Laboratory data

[lab-measured] Y3Al5O12 (YAG): linear thermal expansion coefficient = 7.7 10⁻⁶/K
[lab-measured] VN0.93 (293 to 1373 K): linear thermal expansion coefficient = 9.2 10⁻⁶/K
[lab-measured] Nb (polycrystal, annealed, 873 K): linear thermal expansion coefficient = 8 10⁻⁶/K
[lab-measured] TaC (fcc): linear thermal expansion coefficient = 6.61 10⁻⁶/K